Laboratory data

Mo (vacuum anneal, for Co, 2123 to 2623 K) | lab-measured | activation energy of diffusion 106.7 kcal/mol
CoCr2O4 (for Co, 1273 to 1673 K) | lab-measured | activation energy of diffusion 90 kcal/mol
Ti (polycrystal, β, second of two Arrhenius terms, for P, 1223 to 1873 K) | lab-measured | activation energy of diffusion 56.5 kcal/mol
Co0.7Ni0.3 (polycrystal, ferromagnetic region, for Co, 1045 to 1172 K) | lab-measured | activation energy of diffusion 68.6 kcal/mol
Ag0.7Zn0.3 (65Zn tracer, for Zn, 773 to 973 K) | lab-measured | activation energy of diffusion 35.2 kcal/mol
Mo0.16U0.84 (γ, interdiffusion, for Mo, 1123 to 1323 K) | lab-measured | activation energy of diffusion 45.7 kcal/mol
UO2 (O/U about 2.000, for O, 1053 to 1523 K) | lab-measured | activation energy of diffusion 59.3 kcal/mol
Fe (α, paramagnetic, for Ni, 1083 to 1173 K) | lab-measured | activation energy of diffusion 56.1 kcal/mol
SiO2 (amorphous, for Ne) | lab-measured | activation energy of diffusion 11.4 kcal/mol
Fe0.6Pd0.4 (polycrystal, for Fe, 1373 to 1523 K) | lab-measured | activation energy of diffusion 63.1 kcal/mol
Pb (for Pb, 473 to 596 K) | lab-measured | activation energy of diffusion 25.65 kcal/mol
Au (polycrystal, for Ni, 1153 to 1213 K) | lab-measured | activation energy of diffusion 46 kcal/mol